| composition | unit cell, lab-measured |
|---|---|
| PaOBr3 | a = 16.91 Å, b = 3.87 Å, c = 9.33 Å |
| Mo0.8B3 (hexagonal) | a = 5.2 Å, c = 6.35 Å |
| TaSe3 (monoclinic, high-pressure form, prepared at 2 GPa and 700 C) | a = 10.02 Å, b = 3.48 Å, c = 15.65 Å |
| Ca5(SiO4)2(SO4) (ternesite) | a = 6.86 Å, b = 15.39 Å, c = 10.18 Å |
| PbGd3Nb6Cl15O6 (Pn-3, 293 K) | a = 14.01 Å |
| Ir3Zr5 (P6122, Mn5Si3-type superstructure, tripled c) | a = 7.93 Å, c = 17.01 Å |
| UNi4.75Co0.25 (F-43m, AuBe5 type) | a = 6.79 Å |
| Mg1.25Mn0.75ZnSiO4(OH)2 (gerstmannite) | a = 8.19 Å, b = 18.65 Å, c = 6.26 Å |
| Ga2Se3 (approximately zincblende type (B3)) | a = 5.43 Å |
| NdNa5(WO4)4 (I41/a, tetragonal) | a = 11.56 Å |
| SnSb | a = 6.14 Å |
| Ba3MgTa2O9 (ceramic, hexagonal perovskite, 298 K) | a = 5.77 Å, c = 7.09 Å |
| Y2.7Ce0.3Fe5O12 (Ia-3d, powder, garnet, 298 K) | a = 12.41 Å |
| CsBeF3 (orthorhombic) | a = 4.83 Å, b = 6 Å, c = 12.79 Å |
| Mn2TiO4 (Fd-3m, β, cubic spinel) | a = 8.68 Å |
| BW2 (I4/mcm, C16) | a = 5.57 Å, c = 4.74 Å |
| Al0.3Si5.7N7.7O0.3 (β) | a = 7.61 Å, c = 2.91 Å |
| Li9.81Sn0.81P2.19S12 (tetragonal, 800 K) | a = 8.81 Å, c = 12.79 Å |
| Cu(UO2)2(PO4)2(H2O)8 (metatorbernite) | a = 6.96 Å, c = 8.62 Å |
| Cs5Eu(N3)8 | a = 16.81 Å, b = 16.86 Å, c = 16.96 Å |
| Na2TlP3O9 (margarosanite type) | a = 6.98 Å, b = 9.51 Å, c = 6.79 Å |
| WC (P-6m2, WC type) | a = 2.91 Å, c = 2.84 Å |
| Li0.96Ni0.52Mn0.52O2 (R-3m, powder, layered R-3m, quenched from 800 C in 5.5% O2) | a = 2.9 Å, c = 14.31 Å |
| Ce (Fm-3m, α, fcc, phase not stable at room temperature, measurement temperature unclear) | a = 4.85 Å |
| CoBr2 (P-3m1, CdI2 type) | c = 6.17 Å |
| NiTe (P63/mmc, NiAs type) | a = 3.95 Å, c = 5.36 Å |
| GeTe (R3m, trigonal) | c = 10.66 Å |
| Er2Fe17N2.7 (P63/mmc, Th2Ni17 type) | a = 8.61 Å, c = 8.46 Å |
| CoAs2 (arsenopyrite, 298 K) | a = 5.92 Å |
| IrP2 (arsenopyrite, 298 K) | c = 5.85 Å |
| ThC2 (α) | b = 4.24 Å |
| Dy2O2SO4 (powder, orthorhombic) | a = 4.15 Å |